Experiments find that Ni (Fm-3m, fcc) has an elastic constant C11 of 247 GPa. Experiments find that Ir (adiabatic, 298 K) has an elastic constant C11 of 600 GPa.